Laboratory data

Q: What heat capacity has been measured for As4O6 (octahedral, 298 K)?
A: 46 cal/(mol K).

Task: give the experimental result for Fe (α, 298 K).
Answer: heat capacity 6 cal/(mol K)

Task: give the experimental result for BeO (293 K).
Answer: heat capacity 6 cal/(mol K)

Q: What heat capacity has been measured for P (red, 298 K)?
A: 5.1 cal/(mol K).

Q: What heat capacity has been measured for Bi2S3 (constant value given for the range, 284 to 372 K)?
A: 30 cal/(mol K).

Task: give the experimental result for Zr (298 K).
Answer: heat capacity 6.2 cal/(mol K)

Task: give the experimental result for TiN (298 K).
Answer: heat capacity 8.9 cal/(mol K)

Task: give the experimental result for Se (hexagonal, 298 K).
Answer: heat capacity 6 cal/(mol K)

Task: give the experimental result for NaAlSi3O8 (low albite, 300 K).
Answer: heat capacity 49 cal/(mol K)

Task: give the experimental result for Cu.
Answer: heat capacity 5.8 cal/(mol K)

Task: give the experimental result for Co(NH3)6I2 (298 K).
Answer: heat capacity 69 cal/(mol K)

Q: What heat capacity has been measured for UAs2 (P4/nmm, Cu2Sb type, 300 K)?
A: 19 cal/(mol K).

Q: What heat capacity has been measured for Li3AlF6 (298 K)?
A: 48 cal/(mol K).

Q: What heat capacity has been measured for Hg(CN)2 (historical value, near room temperature)?
A: 25 cal/(mol K).

Task: give the experimental result for CaMgSiO4 (298 K).
Answer: heat capacity 29 cal/(mol K)

Q: What heat capacity has been measured for HgI2 (red, 298 K)?
A: 19 cal/(mol K).

Task: give the experimental result for MoS2 (298 K).
Answer: heat capacity 15 cal/(mol K)

Q: What heat capacity has been measured for FeSO4(H2O)7 (291 to 319 K)?
A: 96 cal/(mol K).

Task: give the experimental result for C (diamond, 306.4 K).
Answer: heat capacity 1.6 cal/(mol K)

Q: What heat capacity has been measured for UOCl (298 K)?
A: 17 cal/(mol K).

Q: What heat capacity has been measured for Fe2O3 (298 K)?
A: 25 cal/(mol K).

Task: give the experimental result for MoC (298 K).
Answer: heat capacity 9 cal/(mol K)

Task: give the experimental result for NaCl (298 K).
Answer: heat capacity 13 cal/(mol K)

Q: What heat capacity has been measured for Ca2Al2SiO7 (gehlenite, 298 K)?
A: 49 cal/(mol K).

Q: What heat capacity has been measured for LuCl3(H2O)6 (extrapolated from below about 260 K to 298 K, 298 K)?
A: 83 cal/(mol K).

Q: What heat capacity has been measured for Al2O3 (298 K)?
A: 19 cal/(mol K).

Task: give the experimental result for Mo3Si (298 K).
Answer: heat capacity 22 cal/(mol K)

Q: What heat capacity has been measured for Mn5Si3 (293 K)?
A: 47 cal/(mol K).

Q: What heat capacity has been measured for (H3PO4)2(H2O) (298.16 K)?
A: 60 cal/(mol K).

Q: What heat capacity has been measured for In (face-centered tetragonal)?
A: 6.4 cal/(mol K).

Task: give the experimental result for Ag2CO3 (298 K).
Answer: heat capacity 27 cal/(mol K)

Q: What heat capacity has been measured for PbSiO3 (crystalline, 298 K)?
A: 22 cal/(mol K).